compound & method & diffusion prefactor D0 [cm²/s] \\
\hline
SiO2 (quartz, for Na, in the basal plane, 873 to 1063 K) & experiment & 0.04 \\
Fe (α, for N, 1023 to 1146 K) & experiment & 0.0078 \\